Experimental results

compound	Young's modulus (measured) [GPa]
CaF2 (Kodak Irtran 3)	99
Ru (hcp)	416
Si3N4 (ceramic, hot pressed)	304
Ti (polycrystal, commercially pure, selective laser melted)	106
HfN (ceramic, stoichiometric, porosity unknown, 298 K)	420
Al (single crystal or bulk)	70
Mg70Ca10Al20 (amorphous, melt-spun metallic glass)	35
Cu (polycrystal, microcrystalline, grain size 4-5 um)	110
Dy (polycrystal, 300 K)	68
Al (Fm-3m, fcc, along [111])	76
Ni (along [011], 298 K)	220
Pd (in tension)	112
Al2O3	355
Fe80B20 (amorphous)	167
Al (face-centered cubic)	71
Ag (Fm-3m, fcc)	80